By experiment, one obtains for VOBr (FeOCl type, along b, 78 to 300 K) a linear thermal expansion coefficient of 18.6 10⁻⁶/K.
By experiment, one obtains for Cr0.83Fe0.17 (film, electrodeposited, 18% Fe taken as weight percent, 293 to 673 K) a linear thermal expansion coefficient of 9.1 10⁻⁶/K.
By experiment, one obtains for Ag (273 to 373 K) a linear thermal expansion coefficient of 19.3 10⁻⁶/K.
Measurements on AlPO4 (AlPO4-17, 298 K) yield a linear thermal expansion coefficient of -11.7 10⁻⁶/K.
By experiment, one obtains for Cd a linear thermal expansion coefficient of 27 10⁻⁶/K.
Measurements on V2GeC (polycrystal, 211 MAX phase) yield a linear thermal expansion coefficient of 9.4 10⁻⁶/K.
By experiment, one obtains for TiN (Fm-3m, sodium chloride structure) a linear thermal expansion coefficient of 9.5 10⁻⁶/K.
Measurements on Si3N4 (ceramic, hot pressed, 294 to 1255 K) yield a linear thermal expansion coefficient of 2.52 10⁻⁶/K.
Measurements on ZrO2 (monoclinic, along b, 1237 K) yield a linear thermal expansion coefficient of 1.5 10⁻⁶/K.
By experiment, one obtains for Ti3AlCN (polycrystal, 312 MAX phase) a linear thermal expansion coefficient of 7.5 10⁻⁶/K.
By experiment, one obtains for CdTe (cubic, 273 to 723 K) a linear thermal expansion coefficient of 6.2 10⁻⁶/K.
By experiment, one obtains for Be (fibre) a linear thermal expansion coefficient of 11.5 10⁻⁶/K.